## Ga0.32In0.68P (1.2e+17 carriers per cm³, n-type, S-doped, Hall, 300 K)
Experimental results
electron mobility: 500 cm²/(V s)

## Ga0.28In0.72As0.61P0.39 (film, undoped, Hall, 298 K)
Experimental results
electron mobility: 3500 cm²/(V s)

## GaAs (film, 2e+17 carriers per cm³, n-type, Si-doped epitaxial layer, 293 K)
Experimental results
electron mobility: 4050 cm²/(V s)

## In2O3 (film, undoped, oxygen-deficient film, deposited at -700 V bias, Hall)
Experimental results
electron mobility: 42.1 cm²/(V s)

## GaN (film, 1.8e+15 carriers per cm³, n-type, unintentionally doped, Hall, 298 K)
Experimental results
electron mobility: 1260 cm²/(V s)

## Ce0.1Co4Sb12 (1.9e+20 carriers per cm³, skutterudite, nominal composition, measured void occupancy 4.7%)
Experimental results
electron mobility: 14.9 cm²/(V s)

## HgIn2Te4 (I-42m, defect stannite, rough value, 298 K)
Experimental results
electron mobility: 200 cm²/(V s)

## GaSb (sphalerite, 298 K)
Experimental results
electron mobility: 4000 cm²/(V s)

## ZnO (film, 6e+17 carriers per cm³, n-type epitaxial layer on 4H-SiC)
Experimental results
electron mobility: 55 cm²/(V s)

## BaSnO3 (perovskite, La-doped)
Experimental results
electron mobility: 320 cm²/(V s)

## Yb0.1Co4Sb12 (2e+20 carriers per cm³, skutterudite, nominal composition, measured void occupancy 7.6%)
Experimental results
electron mobility: 17.2 cm²/(V s)

## GaN (film, 5e+18 carriers per cm³, n-type, Si-doped, MOVPE on sapphire, Hall, 298 K)
Experimental results
electron mobility: 189 cm²/(V s)

## GaAs (4e+17 carriers per cm³, n-type, Si-doped, melt-grown, Hall, 298 K)
Experimental results
electron mobility: 2700 cm²/(V s)

## GaAs (300 K)
Experimental results
electron mobility: 8800 cm²/(V s)

## GaAs (1.5e+15 carriers per cm³, n-type, undoped, grown by liquid epitaxy, 300 K)
Experimental results
electron mobility: 5900 cm²/(V s)

## Cd0.1Hg0.9Te (approximate high value, Hall)
Experimental results
electron mobility: 23000 cm²/(V s)

## GaSb (pure material, 300 K)
Experimental results
electron mobility: 5000 cm²/(V s)

## GaAs (Si-diffused surface layer, compensated, annealed 950 C 15.5 s, sheet density 7.3e13 cm-2, Hall)
Experimental results
electron mobility: 884 cm²/(V s)

## GaAs (high-purity, lightly doped, 300 K)
Experimental results
electron mobility: 8000 cm²/(V s)

## TiO2 (P42/mnm, film, rutile, polycrystalline thin film, grain-boundary limited, Hall, 298 K)
Experimental results
electron mobility: 0.1 cm²/(V s)

## InP (F-43m, zincblende, 300 K)
Experimental results
electron mobility: 6000 cm²/(V s)

## In2O3 (film, 2e+21 carriers per cm³, Sn-doped (ITO))
Experimental results
electron mobility: 27 cm²/(V s)

## GaN (film, n-type, 2 um layer on sapphire, Hall)
Experimental results
electron mobility: 176 cm²/(V s)

## InAs
Experimental results
electron mobility: 42000 cm²/(V s)